Measured properties

compound, source, elastic constant C25 [GPa]
"FeSO4(H2O)7 (monoclinic, 298 K)", experimental, -1.9
"SiO2 (coesite, 298 K)", experimental, 2.6
"BiB3O6 (α, 298 K)", experimental, 4